## Mg57Cu34Nd9 (amorphous)
Lab-measured results
Young's modulus: 54.2 GPa

## C (graphite, whisker, along whisker axis)
Lab-measured results
Young's modulus: 980 GPa

## Al (film, sputtered, 0.8 um thick)
Lab-measured results
Young's modulus: 69 GPa

## Al (isotropic elastic moduli)
Lab-measured results
Young's modulus: 77.2 GPa

## Cu (polycrystal, oxygen-free, annealed, 298 K)
Lab-measured results
Young's modulus: 117 GPa

## Cu (298 K)
Lab-measured results
Young's modulus: 131 GPa

## SiC (ceramic, pressure-assisted densification, density 3238 kg/m3)
Lab-measured results
Young's modulus: 456 GPa

## Au (fibre or wire)
Lab-measured results
Young's modulus: 80 GPa